Values from experiment

When GaAs (purest material, drift, 300 K) is measured, the hole mobility is 320 cm²/(V s).